Experiments find that La2MnCoO6 (Mn and Co share the site, Mn(Co)-O distance, for Mn-O) has a bond length of 1.973 Å. Experiments find that KAlSi2O6 (I41/a, leucite, mean of 6 K-O distances, for K-O) has a bond length of 3.015 Å. Experiments find that Li0.02K0.539Na0.441NbO3 (Amm2, ceramic, orthorhombic perovskite, shortest of three Nb-O distances; 0.5 wt% ZnO added, for Nb-O) has a bond length of 1.795 Å. Experiments find that TcP4 (Pbca, average, P atoms with three P neighbours, for P-P) has a bond length of 2.197 Å.